Laboratory data

[measured] SiC (hexagonal (listed as wurtzite)): thermal conductivity = 4.9 W/(cm K)
[measured] GaN (film, 6.9e+16 carriers per cm³, n-type, HVPE film on sapphire (0001), 300 K): thermal conductivity = 1.9 W/(cm K)
[measured] Cu (fcc, 293 K): thermal conductivity = 3.9 W/(cm K)
[measured] VC (300 K): thermal conductivity = 0.25 W/(cm K)